Reported measurements

In the laboratory, Nb (sublimation enthalpy at 298 K, 298 K) shows a cohesive energy of 173 kcal/mol.

According to lab measurements, Mg (enthalpy of atomization at 298 K, 298.15 K) has a cohesive energy of 35.28 kcal/mol.

In the laboratory, AgI shows a cohesive energy of 109 kcal/mol.

According to lab measurements, Cs (enthalpy of atomization from standard state, 298 K) has a cohesive energy of 18.83 kcal/mol.

In the laboratory, Sm (rhombohedral, heat of sublimation at 25 C, 298 K) shows a cohesive energy of 49.4 kcal/mol.

According to lab measurements, La (298 K) has a cohesive energy of 103.1 kcal/mol.

In the laboratory, Nb (enthalpy of atomisation at 298 K, 298 K) shows a cohesive energy of 184.5 kcal/mol.

In the laboratory, V (heat of sublimation at 25 C, 298 K) shows a cohesive energy of 121.9 kcal/mol.

In the laboratory, Cs (enthalpy of atomisation at 298 K, 298 K) shows a cohesive energy of 18.7 kcal/mol.

According to lab measurements, Au (Fm-3m, ccp, enthalpy of atomization, 298 K) has a cohesive energy of 88.3 kcal/mol.

According to lab measurements, Be (heat of vaporization to atoms) has a cohesive energy of 76.6 kcal/mol.

According to lab measurements, Pr (standard sublimation enthalpy at 298 K, derived from high-temperature vapour data, 298 K) has a cohesive energy of 77.9 kcal/mol.

In the laboratory, Hg (solid, at 298.15 K or melting point, whichever is lower) shows a cohesive energy of 16 kcal/mol.

According to lab measurements, KBr (Fm-3m, rocksalt, atomization enthalpy from heat of formation) has a cohesive energy of 142.1 kcal/mol.

According to lab measurements, Ba (standard enthalpy of formation of gaseous atoms) has a cohesive energy of 42 kcal/mol.

In the laboratory, Be (standard enthalpy of formation of gaseous atoms) shows a cohesive energy of 78.3 kcal/mol.

According to lab measurements, Na (heat of sublimation to free atoms, 298 K) has a cohesive energy of 26.1 kcal/mol.

In the laboratory, Xe (solid, heat of atomization at melting point) shows a cohesive energy of 3.7 kcal/mol.

In the laboratory, Ni shows a cohesive energy of 101.6 kcal/mol.

In the laboratory, Cr (enthalpy of atomization at 298.15 K, 298 K) shows a cohesive energy of 95 kcal/mol.

According to lab measurements, Hg (solid, sublimation heat at 0 K, 0 K) has a cohesive energy of 14.5 kcal/mol.

According to lab measurements, Cr (sublimation enthalpy at 25 C to monatomic gas, 298 K) has a cohesive energy of 94.8 kcal/mol.

According to lab measurements, Au (enthalpy of atomisation at 298 K, 298 K) has a cohesive energy of 88.3 kcal/mol.

In the laboratory, Pr (enthalpy of atomization at 300 K, 300 K) shows a cohesive energy of 86 kcal/mol.